{"formula": "KF (277.66 K)", "source": "experimental", "heat capacity [J/(mol K)]": 49}
{"formula": "Ag2O (macrocrystals, particle size about 0.02 mm, 298 K)", "source": "experimental", "heat capacity [J/(mol K)]": 66}
{"formula": "P (red, 298.15 K)", "source": "experimental", "heat capacity [J/(mol K)]": 21}
{"formula": "Pt (technically pure, 298 K)", "source": "experimental", "heat capacity [J/(mol K)]": 25}